KTa0.61Nb0.39O3 | experimental | ferroelectric Curie temperature 22 °C